composition, source, superconducting temperature [K]
"Ti0.70Nb0.25Mo0.05 (annealed 1100 C, quenched, cold drawn 99.9%; nominal composition)", measured, 7.4
Mo5.25Nb0.75Se8, measured, 6.2